Reported measurements

In the laboratory, YbB6 (ceramic, total, hot-pressed, 298 K) shows a thermal conductivity of 25.1 W/(m K).
In the laboratory, CaCO3 (R-3c, calcite, in the basal plane, 273 K) shows a thermal conductivity of 3.5 W/(m K).
In the laboratory, ZnGeAs2 (298 K) shows a thermal conductivity of 6.7 W/(m K).
In the laboratory, H2O (ice, typical value) shows a thermal conductivity of 2.5 W/(m K).
In the laboratory, U shows a thermal conductivity of 30.6 W/(m K).
According to lab measurements, SiC (cubic, CVD material, 400 K) has a thermal conductivity of 121 W/(m K).
In the laboratory, W (400 K) shows a thermal conductivity of 170 W/(m K).
In the laboratory, Ni (film, electrodeposited) shows a thermal conductivity of 105 W/(m K).
In the laboratory, ThB4 (approximate value, 1503 K) shows a thermal conductivity of 31 W/(m K).
According to lab measurements, TiS2 (3.4e+20 carriers per cm³, n-type, lattice part, electronic part subtracted by Wiedemann-Franz, in the basal plane, 300 K) has a thermal conductivity of 4.2 W/(m K).
According to lab measurements, Mg2SiO4 (Pnma, forsterite) has a thermal conductivity of 5.573 W/(m K).
In the laboratory, Zr0.5Nb0.5C (cubic, 300 to 700 K) shows a thermal conductivity of 25 W/(m K).